Experimental results

Q: What band gap has been measured for Ga2O3 (C2/m, β, 298 K)?
A: 4.8 eV.

Q: What band gap has been measured for AgPbBiSe0.75Te2.25 (cubic)?
A: 0.2 eV.

Q: What band gap has been measured for Ga2O3 (ε (hexagonal))?
A: 4.9 eV.

Q: What band gap has been measured for InP (F-43m, sphalerite, direct, 300 K)?
A: 1.4 eV.

Task: give the experimental result for GaInP2 (spontaneously ordered sample, approximate value).
Answer: band gap 1.8 eV

Task: give the experimental result for C (amorphous, tetrahedral amorphous carbon, direct, diamond-like carbon, EELS).
Answer: band gap 2.6 eV

Task: give the experimental result for Pb0.8Sn0.2Te (0 K).
Answer: band gap 0.1 eV

Q: What band gap has been measured for BN (P63/mmc, hexagonal (h-BN), indirect, 11B-enriched, photoluminescence, 8 K)?
A: 6.0 eV.

Q: What band gap has been measured for CuInS2 (I-42d, chalcopyrite, 298 K)?
A: 1.5 eV.

Task: give the experimental result for GaN (extrapolated to 0 K, 0 K).
Answer: band gap 3.5 eV

Task: give the experimental result for GaSe (298 K).
Answer: band gap 2.1 eV

Q: What band gap has been measured for Cs2Hg3Se4?
A: 2.6 eV.